Experimental results

## CdCr2O4 (Fd-3m, spinel)
Experimental results
density: 5.9 g/cm³

## Sr2SnSe5 (orthorhombic)
Experimental results
density: 5.3 g/cm³

## Al5Sb3O14(OH)2 (bahianite, calculated from X-ray cell)
Experimental results
density: 5.3 g/cm³

## Th(HAsO4)2(H2O) (hexagonal)
Experimental results
density: 4.9 g/cm³

## Y (hexagonal, 298 K)
Experimental results
density: 4.5 g/cm³

## CaO (theoretical density)
Experimental results
density: 3.3 g/cm³

## Ca3Al6Si18O48(H2O)18 (epistilbite)
Experimental results
density: 2.2 g/cm³

## Ba(UO2)6O4(OH)6(H2O)8 (billietite, measured specific gravity)
Experimental results
density: 5.3 g/cm³

## Co(NH3)5Cl3
Experimental results
density: 1.8 g/cm³

## CaSO4(H2O)2 (gypsum, from specific gravity of mineral)
Experimental results
density: 2.3 g/cm³

## Mn (I-43m, α, 298 K)
Experimental results
density: 7.5 g/cm³

## Hg (solid, 227 K)
Experimental results
density: 14 g/cm³

## NaUO3 (Pnma, powder, orthorhombic CaTiO3 type, X-ray density)
Experimental results
density: 7.2 g/cm³

## Be3Al2Si6O18 (beryl, natural yellow beryl, Fe-bearing, from specific gravity)
Experimental results
density: 2.7 g/cm³

## MnSO4(H2O)7 (P21/c, mallardite, calculated from X-ray cell)
Experimental results
density: 1.8 g/cm³

## Bi2TeS (ingodite)
Experimental results
density: 7.9 g/cm³

## Cu0.706Zn0.294 (polycrystal, α)
Experimental results
density: 8.5 g/cm³

## Re7B3 (hexagonal, theoretical density from lattice)
Experimental results
density: 19 g/cm³

## Na4Cr(CN)6(H2O)10 (P21/c)
Experimental results
density: 1.5 g/cm³

## TlY2Cl7 (5% Ce-doped)
Experimental results
density: 3.8 g/cm³

## Cu3TmS3 (P-3, trigonal)
Experimental results
density: 6.3 g/cm³

## Sn2P2S6 (trigonal, experimental density)
Experimental results
density: 4 g/cm³

## Ni0.5Pd0.5As2 (Pa-3, pyrite, 298 K)
Experimental results
density: 7.6 g/cm³

## Bi2Mn4O10 (Pbam)
Experimental results
density: 7.1 g/cm³